Laboratory data

## YbAl2 (effective value for Yb site, 4.2 K)
Measured results
Debye temperature: 233 K

## C (graphite, in-plane vibrations of the layers, in the basal plane)
Measured results
Debye temperature: 2280 K

## Gd (from heat capacity at T near half the Debye temperature, calorimetric)
Measured results
Debye temperature: 160 K

## CdTe (F-43m, sphalerite, best fit to thermal property data)
Measured results
Debye temperature: 158 K

## RbBr (Fm-3m, rock-salt, high-temperature limit, extrapolated from heat capacity, calorimetric)
Measured results
Debye temperature: 140 K

## CsI (Pm-3m)
Measured results
Debye temperature: 124 K

## Bi
Measured results
Debye temperature: 110 K

## TlBr (Pm-3m, CsCl type, elastic)
Measured results
Debye temperature: 114 K